{"formula": "Mo (500 K)", "source": "measured", "linear thermal expansion coefficient [10⁻⁶/K]": 5.1}
{"formula": "CaS (cubic, 273 to 1123 K)", "source": "measured", "linear thermal expansion coefficient [10⁻⁶/K]": 15}
{"formula": "Fe (iron listed with 0.1% C, 293 to 373 K)", "source": "measured", "linear thermal expansion coefficient [10⁻⁶/K]": 12}
{"formula": "SiO2 (polycrystal, quartz, 100 K)", "source": "measured", "linear thermal expansion coefficient [10⁻⁶/K]": 7.3}
{"formula": "CsI (Pm-3m, CsCl structure, 600 K)", "source": "measured", "linear thermal expansion coefficient [10⁻⁶/K]": 60}
{"formula": "VO2 (P42/mnm, rutile, in the basal plane, 353 K)", "source": "measured", "linear thermal expansion coefficient [10⁻⁶/K]": 5.3}
{"formula": "SiC (F-43m, β, 300 to 800 K)", "source": "measured", "linear thermal expansion coefficient [10⁻⁶/K]": 4.6}
{"formula": "HoZn2 (along b, 293 to 1100 K)", "source": "measured", "linear thermal expansion coefficient [10⁻⁶/K]": 15}
{"formula": "W (commercial wire, typical value)", "source": "measured", "linear thermal expansion coefficient [10⁻⁶/K]": 4.5}
{"formula": "Ba3B6O12 (hexagonal, along c)", "source": "measured", "linear thermal expansion coefficient [10⁻⁶/K]": 33}
{"formula": "Zn (polycrystal, 99.95% Zn, rolled, soft temper, 296 K)", "source": "measured", "linear thermal expansion coefficient [10⁻⁶/K]": 40}
{"formula": "TiO1.97 (tetragonal, oxygen-deficient, average over crystal axes)", "source": "measured", "linear thermal expansion coefficient [10⁻⁶/K]": 8}
{"formula": "Al2O3 (R-3c, sapphire (α), along a)", "source": "measured", "linear thermal expansion coefficient [10⁻⁶/K]": 4.2}
{"formula": "Sb (in the basal plane, 100 K)", "source": "measured", "linear thermal expansion coefficient [10⁻⁶/K]": 6}
{"formula": "Hf (P63/mmc, hcp, cold worked, 293 to 477 K)", "source": "measured", "linear thermal expansion coefficient [10⁻⁶/K]": 5.9}
{"formula": "La0.8Sr0.2Ga0.8Mg0.2O3 (ceramic, average; oxygen-deficient (O3-delta), 298 to 1273 K)", "source": "measured", "linear thermal expansion coefficient [10⁻⁶/K]": 12}